[measured] PbZr0.25Ti0.75O3 (film, textured sputtered film on Pt/silicon, along [111]): static permittivity = 300
[measured] Al2O3 (R-3c, corundum, along c, 770 K): static permittivity = 13
[measured] KBr (298 K): static permittivity = 4.9
[measured] SiO2 (quartz, one of three listed values): static permittivity = 4.6
[measured] La0.5Sr0.5Ca0.25Zr0.25Ti0.5O3 (ceramic, at 3.8 GHz): static permittivity = 38
[measured] SiO2 (amorphous, vitreous silica): static permittivity = 3.5
[measured] BeO (ceramic, 99.5% beryllia, at 10 GHz): static permittivity = 6.1
[measured] SrTiO3 (film): static permittivity = 50
[measured] HoTiTaO6 (ceramic, euxenite, at microwave frequency): static permittivity = 23
[measured] Ba(Tb0.5Ta0.5)O3 (ceramic, microwave frequency): static permittivity = 28
[measured] BaTiO3 (amorphous, film, plasma-enhanced MOCVD film): static permittivity = 30
[measured] La0.9Nd0.1NbO4 (ceramic, microwave frequency): static permittivity = 20
[measured] PbTiO3 (ceramic, at 10 kHz, pellet sintered at 1100 C, powder from oxalate pyrolysis, 298 K): static permittivity = 196
[measured] ZrO2 (film, spin-coated from solution): static permittivity = 20
[measured] K2SO4 (Pnma, arcanite, orthorhombic, at 400 MHz): static permittivity = 6.3
[measured] HfO2 (film): static permittivity = 21